## GaAs (F-43m, (110) face, zinc blende, cleaved in UHV)
Lab-measured results
ionisation energy: 5.5 eV

## EuO (Fm-3m, photothreshold)
Lab-measured results
ionisation energy: 3.6 eV

## NaCl
Lab-measured results
ionisation energy: 9 eV

## HgS
Lab-measured results
ionisation energy: 5.9 eV

## InAs ((110) face, 2.5e+15 carriers per cm³, 300 K)
Lab-measured results
ionisation energy: 5.31 eV

## C70 (fullerite)
Lab-measured results
ionisation energy: 6.4 eV

## BaS (cubic, 298 K)
Lab-measured results
ionisation energy: 4.9 eV

## Mn2V2O7 (film, n-type, undoped)
Lab-measured results
ionisation energy: 5.5 eV

## PbTiO3 (valence band maximum relative to vacuum)
Lab-measured results
ionisation energy: 6.9 eV

## Zn2Mo3O8 (film)
Lab-measured results
ionisation energy: 6.3 eV

## Si ((113) face, clean reconstructed surface)
Lab-measured results
ionisation energy: 5.3 eV

## InSb (sum of gap and electron affinity)
Lab-measured results
ionisation energy: 4.8 eV

## Sb2Se3 (film)
Lab-measured results
ionisation energy: 5.35 eV

## GaAs ((111) face, Ga-terminated face, ion bombarded and annealed)
Lab-measured results
ionisation energy: 4.83 eV

## Cs3Sb (cubic, sum of gap and electron affinity)
Lab-measured results
ionisation energy: 2 eV

## SiO2 (amorphous)
Lab-measured results
ionisation energy: 9.4 eV

## SiC (hexagonal)
Lab-measured results
ionisation energy: 7 eV

## C (Fd-3m, (111) face, diamond, 2x1 reconstruction)
Lab-measured results
ionisation energy: 6.25 eV

## GaAs ((110) face, cleaved surface)
Lab-measured results
ionisation energy: 5.4 eV

## Ar (Fm-3m, fcc)
Lab-measured results
ionisation energy: 13.8 eV

## Cu3BiS3 (cleaned surface, slight bismuth oxide remnant)
Lab-measured results
ionisation energy: 5.18 eV

## BaSe (cubic, 298 K)
Lab-measured results
ionisation energy: 4.7 eV

## Mn2V2O7 (film, n-type film)
Lab-measured results
ionisation energy: 5.5 eV

## SnO2 (film, 10% Mg-doped, spin-coated)
Lab-measured results
ionisation energy: 8.78 eV

## CdSe (P63mc, (110) face, wurtzite)
Lab-measured results
ionisation energy: 6.62 eV

## Si ((111) face, clean cleaved 2x1 surface, 298 K)
Lab-measured results
ionisation energy: 5.33 eV

## Si ((111) face, 2x1 reconstructed clean surface)
Lab-measured results
ionisation energy: 5.15 eV

## Si ((111) face, cleaved 2x1 surface; work function plus Fermi level position)
Lab-measured results
ionisation energy: 5.15 eV

## LiI
Lab-measured results
ionisation energy: 7.3 eV

## In2O3
Lab-measured results
ionisation energy: 8.15 eV

## ZnO
Lab-measured results
ionisation energy: 7.92 eV

## EuO (to top of occupied 4f states, the highest intrinsic occupied states)
Lab-measured results
ionisation energy: 2.7 eV